UO2.02 (3.7% porosity, 1270 K) was studied experimentally, and its thermal conductivity equals 2.65 W/(m K). As measured, Cu (residual resistivity ratio 50, 160 K) is found to have a thermal conductivity of 406 W/(m K). BaTiO3 (ceramic, 473 K) was studied experimentally, and its thermal conductivity equals 2.4 W/(m K). Nb2SnC (300 K) was studied experimentally, and its thermal conductivity equals 17 W/(m K). Na0.46Ca0.54Al1.54Si2.46O8 (polycrystal, plagioclase, 298 K) was studied experimentally, and its thermal conductivity equals 1.53 W/(m K). Au (173 K) was studied experimentally, and its thermal conductivity equals 331.3 W/(m K). As measured, C (monolayer, graphene, in the basal plane, 500 K) is found to have a thermal conductivity of 710 W/(m K). As measured, Ti (323 K) is found to have a thermal conductivity of 21.8 W/(m K). As measured, HfN (1073 K) is found to have a thermal conductivity of 22 W/(m K). As measured, Cu (600 K) is found to have a thermal conductivity of 370 W/(m K). C (P63/mmc, graphite, along a) was studied experimentally, and its thermal conductivity equals 1950 W/(m K). Ti2SC (lattice part, 298 K) was studied experimentally, and its thermal conductivity equals 30 W/(m K). Sn (pure, 293 K) was studied experimentally, and its thermal conductivity equals 66.9 W/(m K). Zr (solid at the melting point, 2128 K) was studied experimentally, and its thermal conductivity equals 38 W/(m K). Ni0.889Cr0.111 (373 K) was studied experimentally, and its thermal conductivity equals 18.957 W/(m K). As measured, Fe3O4 (magnetite, 296 K) is found to have a thermal conductivity of 6 W/(m K).